Some typical values of the forbidden gap are 2.4 eV for CuGa3S5 and 2.15 eV for CsCuTeS3.